Values from experiment

When BP (300 K) is measured, the hole mobility is 0.03 m²/(V s).